compound & method & hole mobility [cm²/(V s)] \\
\hline
C (Fd-3m, film, diamond, homoepitaxial, B-doped, [B] = 6e17 cm-3, 298 K) & experiment & 1840 \\
Ga2O3 (C2/m, film, 2.9e+15 carriers per cm³, β, N-doped, p-type, 298 K) & experiment & 41.4 \\
GaAs (dopant concentration 1e17 cm-3, drift, 300 K) & experiment & 220 \\
AlSb (F-43m, zincblende, high-purity, 300 K) & experiment & 300 \\
CuIn0.7Ga0.3Se2 (film, 8.2e+18 carriers per cm³, p-type, flash evaporated on GaAs (111)) & experiment & 42 \\
GaAs (film, 4.5e+15 carriers per cm³, p-type, unintentionally doped, (111) epitaxial 39 um film on Verneuil spinel, Hall) & experiment & 316 \\
ZnSb (3e+16 carriers per cm³) & experiment & 480 \\
GaSb (2.5e+17 carriers per cm³, undoped p-type, 80 K) & experiment & 1520 \\
InAs (purest material, drift, 300 K) & experiment & 450 \\
GaSe (298 K) & experiment & 20 \\
BN (hexagonal) & experiment & 20 \\
SnTe (78 K) & experiment & 650 \\
GaAs (film, 5.4e+15 carriers per cm³, p-type, not intentionally doped, Hall, 300 K) & experiment & 400 \\
Ge (high purity, 300 K) & experiment & 1900 \\
Si (300 K) & experiment & 505 \\
C (Fd-3m, film, 2.4e+14 carriers per cm³, diamond, B-doped, highly oriented (100) film, 298 K) & experiment & 135 \\